Laboratory data

By experiment, one obtains for CaTiO3 a band gap of 3.6 eV.

By experiment, one obtains for Si0.7Ge0.3 a band gap of 0.9 eV.

By experiment, one obtains for CaF2 a band gap of 11.9 eV.

Measurements on AgAlP2Se6 (monoclinic) yield a band gap of 2.4 eV.